Values from experiment

Experiments find that InCl (red, 298 K) has a density of 4.2 g/cm³.